Values from experiment

In the laboratory, Ge (transport (conductivity) mass, 298 K) shows an electron mass of 0.12 m_e. In the laboratory, CdTe (from low-temperature measurements) shows an electron mass of 0.1 m_e. According to lab measurements, Pb0.8Sn0.2Te (Fm-3m, NaCl type, transverse, 4.2 K) has an electron mass of 0.011 m_e. In the laboratory, InSb (F-43m, zincblende) shows an electron mass of 0.013 m_e. According to lab measurements, SiC (film, 3C, n-type, epitaxial on silicon, longitudinal) has an electron mass of 0.67 m_e. In the laboratory, GaSb shows an electron mass of 0.041 m_e. According to lab measurements, Si (longitudinal, 4 K) has an electron mass of 0.92 m_e. According to lab measurements, PbSe (conductivity mass, band edge, from mt and ml, 4 K) has an electron mass of 0.047 m_e.